Values from experiment

composition & method & thermal conductivity [W/(m K)] \\
\hline
Sb (polycrystal, rhombohedral, 100 K) & experiment & 46.4 \\
MgO (periclase, 1373 K) & experiment & 5.86 \\
Al6Si2O13 (ceramic, mullite, 0% porosity, 1273 K) & experiment & 3.8 \\
Cu (oxygen-free copper) & experiment & 397 \\
Cu2GeTe3 (sample with excess Te) & experiment & 13 \\
Al (800 K) & experiment & 220 \\
SiC (ceramic, sintered and HIP-densified, 98% SiC, zero porosity, 873 K) & experiment & 50 \\
MgAl2O4 (spinel, single crystal or low-porosity sintered, 1273 K) & experiment & 5.86 \\
Be3Al2Si6O18 (beryl, crystal orientation unknown, 273 K) & experiment & 8.37 \\
NaBr (polycrystal, pressed at 8000 atm, 273 K) & experiment & 2.5 \\
Be (smoothed by polynomial fit in temperature, 273 K) & experiment & 207.97 \\
Ge (n-type, doped thermoelectric material, 973 K) & experiment & 20 \\